Reported measurements

| compound | standard entropy [J/(mol K)], measured |
|---|---|
| In2Te3 (cubic, 298 K) | 234.3 |
| CaTiO3 (298 K) | 93.64 |
| Au2O3 (298 K) | 130.3 |
| Co2C (298 K) | 74.5 |
| CaO | 39.75 |
| V2O4 | 103.1 |
| Zn2SiO4 (298 K) | 131.5 |
| V2O3 (rhombohedral, 298 K) | 98.8 |
| CuF2 | 77 |
| GeTe (trigonal) | 91 |
| Ag2ZnGeS4 (from equilibrium with GeS, Ge and ZnS, extrapolated from about 500 K, 298.15 K) | 343.1 |
| BaF2 (298 K) | 96.4 |
| Ni0.875Se (298.15 K) | 67.5 |
| Fe0.942O (wustite) | 57.589 |
| Fe3O4 (magnetite, 298 K) | 146.1 |
| UO2 (298.15 K) | 77.82 |
| Ru (P63/mmc, hcp, 298.15 K) | 28.614 |
| U (α, 298.15 K) | 50.2 |
| LiBr (298.15 K) | 74.27 |
| Cr2O3 (R-3c, corundum, 298 K) | 81.15 |
| MoO2 (monoclinic, 298 K) | 49.95 |
| NaOCN (cyanate) | 96.7 |
| Zr (298 K) | 38.87 |
| LaF3 (298 K) | 106.99 |
| VC0.88 (cubic) | 28 |
| Er (298 K) | 73.16 |
| YI3 (298 K) | 207.1 |
| LiCl(H2O) (298 K) | 103.7 |
| PbS (galena, 298.15 K) | 91.38 |
| (NH4)3Al5(PO4)8H6(H2O)18 (ammonium taranakite, 298 K) | 1347.5 |
| W (bcc, 298 K) | 33.6 |
| LiOH (SnO type, 298 K) | 42.7 |